Experiments find that Tm (P63/mmc, hcp, heat of sublimation) has a cohesive energy of 58.3 kcal/mol.

Experiments find that Ta (heat of sublimation to free atoms, 298 K) has a cohesive energy of 185 kcal/mol.

Experiments find that Sn (sublimation enthalpy at 298 K, 298 K) has a cohesive energy of 72.2 kcal/mol.

Experiments find that TiO2 (P42/mnm, rutile) has a cohesive energy of 458 kcal/mol.

Experiment gives Pb (enthalpy of atomisation at 298 K, 298.15 K) a cohesive energy of 46.75 kcal/mol.

Experiment gives C (enthalpy of atomisation at 298 K, 298 K) a cohesive energy of 170.9 kcal/mol.

Experiments find that Li (heat of atomization from standard state, 298 K) has a cohesive energy of 38 kcal/mol.

Experiments find that Pt (heat of atomization at 25 C, 298 K) has a cohesive energy of 134.8 kcal/mol.

Experiments find that Gd (hcp, heat of sublimation at 25 C, 298 K) has a cohesive energy of 95 kcal/mol.

Experiment gives Si (latent heat of sublimation) a cohesive energy of 107.7 kcal/mol.

Experiment gives Pb (enthalpy of atomisation at 298 K, 298 K) a cohesive energy of 46.7 kcal/mol.

Experiments find that BaCl2 (experimental atomization energy per formula unit) has a cohesive energy of 305.5 kcal/mol.